## Ge2Sb2Te5 (metastable cubic)
Measured results
bulk modulus: 39 GPa

## Cd (measurement temperature between 1 and 300 K)
Measured results
bulk modulus: 47 GPa

## ZnS (F-43m, zincblende)
Measured results
bulk modulus: 76 GPa

## Ga (measurement temperature between 1 and 300 K)
Measured results
bulk modulus: 57 GPa

## Mg2SiO4 (wadsleyite (β), adiabatic, aggregate average, 298 K)
Measured results
bulk modulus: 170 GPa

## PbI2 (P-3m1, CdI2 type, isothermal, Hill average from single-crystal constants, 298 K)
Measured results
bulk modulus: 15 GPa

## Ni24.75Co24.75Fe24.75Cr24.75Pd1 (fcc, 3rd-order Birch-Murnaghan fit)
Measured results
bulk modulus: 190 GPa

## Sc (P63/mmc, hcp)
Measured results
bulk modulus: 53 GPa

## PbTe (Fm-3m, NaCl type, K' fixed at 4, 298 K)
Measured results
bulk modulus: 44 GPa

## NaBr
Measured results
bulk modulus: 20 GPa

## LiNbO3
Measured results
bulk modulus: 112 GPa

## Nb (cubic, 298 K)
Measured results
bulk modulus: 164 GPa

## ZnSe (polycrystal, CVD material, treated as isotropic)
Measured results
bulk modulus: 66 GPa

## KCl (295 K)
Measured results
bulk modulus: 18 GPa

## Mg2SiO4 (Pnma, olivine)
Measured results
bulk modulus: 140 GPa

## AgInTe2 (I-42d, chalcopyrite)
Measured results
bulk modulus: 30 GPa

## NH3(H2O) (ammonia monohydrate I, isothermal)
Measured results
bulk modulus: 8.9 GPa

## TbMnO3 (orthorhombic)
Measured results
bulk modulus: 188 GPa

## NaBrO3 (cubic, Hill average of single-crystal constants, adiabatic, 298 K)
Measured results
bulk modulus: 30 GPa

## Re (298 K)
Measured results
bulk modulus: 363 GPa

## Pb
Measured results
bulk modulus: 38 GPa

## Ag (adiabatic, 298 K)
Measured results
bulk modulus: 102 GPa

## NiO (bunsenite, periclase group, adiabatic, from compression data, Birch-Murnaghan fit)
Measured results
bulk modulus: 195 GPa

## SiO2 (coesite, 300 K)
Measured results
bulk modulus: 96 GPa

## Sb2O4 (α)
Measured results
bulk modulus: 143 GPa

## Cu10Zn2Sb4S13 (I-43m, tetrahedrite)
Measured results
bulk modulus: 44 GPa

## CuGaS2
Measured results
bulk modulus: 96 GPa

## Al67Zr25Fe8 (Pm-3m, L1_2)
Measured results
bulk modulus: 103 GPa

## CaO (Fm-3m, halite)
Measured results
bulk modulus: 106 GPa

## Mo3Al2C (P4132, polycrystal, β-Mn type, 298 K)
Measured results
bulk modulus: 221 GPa

## Pb (polycrystal, 293 K)
Measured results
bulk modulus: 46 GPa

## BaTe
Measured results
bulk modulus: 29 GPa